Experimental results

Fe0.8Ni0.2 (self-diffusion (tracer) coefficient in homogeneous alloy, for Ni, 1473 K) was studied experimentally, and its diffusion coefficient equals 7e-11 cm²/s.
FeO (wustite, tracer, oxygen pressure 1e-12 atm, for Fe, 1280 K) was studied experimentally, and its diffusion coefficient equals 7.29e-08 cm²/s.
As measured, La0.8Sr0.2MnO3 (ceramic, tracer, bulk lattice component, for O, 1273 K) is found to have a diffusion coefficient of 6.5e-13 cm²/s.
As measured, La0.6Sr0.4Co0.4Ni0.6O3 (tracer, oxygen-deficient (3-delta), pO2 70 kPa, for O, 973 K) is found to have a diffusion coefficient of 1e-08 cm²/s.
ZnS (near Zn saturation, for Al, 1273 K) was studied experimentally, and its diffusion coefficient equals 4.6e-10 cm²/s.
As measured, Ag0.892Cd0.108 (partial (intrinsic) coefficient in concentration gradient, for Ag, 1086.6 K) is found to have a diffusion coefficient of 1.67e-09 cm²/s.
Si (approximate, read from a graph, for P, 1473 K) was studied experimentally, and its diffusion coefficient equals 3e-12 cm²/s.
Nb (for O, 2073 K) was studied experimentally, and its diffusion coefficient equals 3.2e-05 cm²/s.
As measured, Ni (polycrystal, apparent, charging current 0.8 mA/cm2, for H, 298 K) is found to have a diffusion coefficient of 1.9e-10 cm²/s.
As measured, Ge (for Sb, 963 K) is found to have a diffusion coefficient of 1e-12 cm²/s.
As measured, Fe (unstressed, for Fe, 1023 K) is found to have a diffusion coefficient of 3.2e-13 cm²/s.
As measured, Ag0.94Cu0.06I (interdiffusion, for Cu, 573 K) is found to have a diffusion coefficient of 2.2e-05 cm²/s.
CdTe (approximate, from diffusion lengths of 2-10 nm, for Au, 298 K) was studied experimentally, and its diffusion coefficient equals 1.4e-21 cm²/s.
Fe0.925C0.075 (austenite, at 7.5 at% C, for C, 1400 K) was studied experimentally, and its diffusion coefficient equals 4.9e-06 cm²/s.
GaAs (for Mg, 1123 K) was studied experimentally, and its diffusion coefficient equals 5e-14 cm²/s.
Cr0.09Ti0.91 (β, intrinsic diffusion coefficient, for Cr, 1258 K) was studied experimentally, and its diffusion coefficient equals 3.7e-09 cm²/s.
La0.2Ca0.8Co0.2Fe0.8O3 (ceramic, perovskite, chemical diffusion coefficient, oxygen-deficient (O3-delta), membrane in oxygen gradient, for O, 1223 K) was studied experimentally, and its diffusion coefficient equals 2.9e-06 cm²/s.